Cu3Al2 has a band gap of 0 eV. It is a metal.

ThNi2Al3 is a metal (E_g = 0 eV).